Values from experiment

| compound | linear thermal expansion coefficient [10⁻⁶/K], experimental |
|---|---|
| SiO2 (amorphous, fused silica, 100 K) | -0.53 |
| Al2O3 (ceramic, α, polycrystalline fiber, 323 to 673 K) | 7.3 |
| W (298 to 773 K) | 4.52 |
| Ba3Gd3Co2Fe2Cu2O18 (double perovskite, oxygen-deficient (O6-delta), low-temperature range, 373 to 623 K) | 13.6 |
| Ca (500 K) | 26 |
| Hg0.3Cd0.7Te (290 K) | 4.5 |
| MnFe2O4 (spinel, 1073 K) | 12.5 |
| BaZrO3 | 8 |
| Ti3AlC2 (along a) | 8.3 |
| ZnF2 (P42/mnm, rutile, in the basal plane, 298 K) | 9.7 |
| Cu (283 K) | 16.3 |
| Al23O27N5 (ceramic, spinel-type ALON, mean value to this temperature, 773 K) | 6.758 |
| Os (along a) | 4.3 |
| Ta (297 to 2477 K) | 8.25 |
| LiSrAlF6 (P-31c, Cr3+-doped laser crystal, in the basal plane, 298 K) | 18 |
| BeO (crucible material) | 8.4 |